| formula | Schottky barrier for electrons [eV], measured |
|---|---|
| Ga2O3 (C2/m, 1.1e+17 carriers per cm³, β, n-type, e-beam evaporated contact, ideality factor 1.09, inhomogeneous barrier, with Au) | 1.7 |
| SiC (P63mc, 4H, Si-face, hydrogen-terminated before metallization, with Ni) | 1.6 |
| CuInSe2 (I-42d, chalcopyrite, effective barrier height, with Au) | 0.47 |
| CdP2 (5e+15 carriers per cm³, n-type, electrochemically deposited metal, cleaved surface, with Pt) | 1.2 |
| CdTe (n-type, with Au) | 0.71 |
| SiC (P63mc, film, (0001) face, 4H, n-type, as deposited, with Ni) | 1.7 |
| GaP ((110) face, n-type, atomically clean surface, with Au, 300 K) | 1.1 |
| GaAs ((110) face, n-type, atomically clean surface, with Cu, 300 K) | 0.87 |
| SiC (P63mc, 4H, with Ti) | 1.1 |
| GaAs ((100) face, n-type, 1.5 A Se interlayer, with Al) | 0.53 |
| GaN (effective barrier, ideality 1.1, recessed anode on AlGaN/GaN diode, metal contacts GaN channel sidewall, post-anode annealed, with W, 298 K) | 0.65 |
| ZnS (vacuum-cleaved surface, with Pd, 298 K) | 1.9 |
| GaAs ((100) face, MBE Ga-covered surface, with Al) | 0.83 |
| Hg0.4Cd0.6Te (film, n-type, unimplanted, with Pt) | 0.69 |
| SrTiO3 (Nb-doped n-type; contact is LSMO (La-Sr manganite, composition not stated); zero bias, 298 K) | 0.92 |
| Si (n-type, highest reported value, with ZrSi2) | 0.55 |
| GaN (film, with Ti) | 0.65 |
| Si (with TiSi2) | 0.58 |
| SiC (P63mc, (0001) face, 6H, n-type, Si-face, as-deposited contact, with Hf) | 0.97 |
| Si (n-type, with Cr) | 0.56 |
| CdSe (film, vacuum-evaporated emitter on Au base, with Au) | 0.75 |
| ZnO (nonpolar face, vacuum-cleaved, with Pt) | 0.75 |
| Si (as deposited, 20 C, with Ni) | 0.7 |
| Si (n-type, highest reported value, with Ni2Si) | 0.75 |